Experimental results

## PbSO4 (I)
Measured results
melting point: 1360 K

## B2O3
Measured results
melting point: 720 K

## V (Im-3m, bcc)
Measured results
melting point: 2190 K

## NH3 (solid)
Measured results
melting point: 196 K

## Li2B4O7 (tetragonal)
Measured results
melting point: 1190 K

## N2 (I)
Measured results
melting point: 63 K

## NaF (cubic)
Measured results
melting point: 1270 K

## FeO (wüstite)
Measured results
melting point: 1650 K